Reported measurements

- MgNH4AsO4(H2O)6 (298 K): formation enthalpy (experimental) -3315 kJ/mol
- BiSe (298.15 K): formation enthalpy (experimental) -46.1 kJ/mol
- ZnI2 (ZnCl2 type): formation enthalpy (experimental) -208 kJ/mol
- Ni0.65Al0.35(NO3)0.21(CO3)0.07(OH)2(H2O)0.42 (layered double hydroxide): formation enthalpy (experimental) -942.41 kJ/mol
- NaCl (Fm-3m, halite, 298 K): formation enthalpy (experimental) -411.15 kJ/mol
- CoO (cubic, 298 K): formation enthalpy (experimental) -237.7 kJ/mol
- LaIn3 (Pm-3m, AuCu3 type, 298 K): formation enthalpy (experimental) -209 kJ/mol
- NiCl2 (298.15 K): formation enthalpy (experimental) -305.33 kJ/mol
- CuO (C2/c, tenorite, 298 K): formation enthalpy (experimental) -165.3 kJ/mol
- NaO2 (cubic, 298 K): formation enthalpy (experimental) -260.7 kJ/mol
- Tl5Se2Br (298 K): formation enthalpy (experimental) -384.3 kJ/mol
- Li2SeO3 (298 K): formation enthalpy (experimental) -1031.8 kJ/mol
- DyI3 (298 K): formation enthalpy (experimental) -607 kJ/mol
- MgO (coarse-grained, 298.15 K): formation enthalpy (experimental) -601.7 kJ/mol
- InI3 (298 K): formation enthalpy (experimental) -230 kJ/mol
- NiSeO3(H2O)2 (crystalline, 298.15 K): formation enthalpy (experimental) -1109.3 kJ/mol